Values from experiment

compound	Néel temperature (experimental) [K]
Cr0.963Al0.037	338
DyFeO3 (orthoferrite, canted antiferromagnet, printed as Tc)	646
SmOs4P12 (polycrystal, filled skutterudite)	4.6
CuFeO2 (R-3m, delafossite, upper of two successive transitions, paramagnetic to antiferromagnetic I)	16
V2O3	160
Dy3Ga5O12 (garnet, approximate value)	0.4
Li2FeSiO4 (Pmn21)	25
NiO (film, 5 monolayer (100) film on MgO(100), far below bulk)	295
DyBa2Cu3O7 (rare-earth sublattice ordering, for Dy)	0.8
Bi9Ti3Fe5O27 (weakly ferromagnetic below)	403
DyFeO3 (orthoferrite)	645
MnTe2	87.2
BaFe2As2 (ThCr2Si2 type)	140
Er0.263Tb0.737 (polycrystal, basal plane helical order)	192
Eu2Ir2O7 (Fd-3m, pyrochlore, with metal-insulator transition)	120
UO2 (Fm-3m, fluorite)	30.7
CoRh2O4 (Fd-3m, spinel)	30
La2CuO4	293
LaMn3Cr4O12 (A-site ordered perovskite, B-site Cr sublattice)	150
CuSeO4 (Pnma)	34
NdRu2Si2 (becomes ferromagnetic at 10 K)	26
CsMn0.925Co0.075Cl3(H2O)2	4.66
PrBa2Cu3O7 (orthorhombic, Pr sublattice ordering, for Pr)	17
CoBr2(H2O)6	3.07